- UGe2 (approximate, ambient pressure): Curie temperature (measured) 52 K